Experimental results

When Bi(UO2)O2(OH) (at 589 nm, uranosphaerite, greatest principal value) is measured, the refractive index is 2.1.

When LiTaO3 (at 800 nm, in the basal plane, 293 K) is measured, the refractive index is 2.2.

Researchers measured Ag (at 10000 nm) and found that its refractive index is 9.9.

When NaAl11O17 (at 589 nm, β-Al2O3, hexagonal, in the basal plane) is measured, the refractive index is 1.7.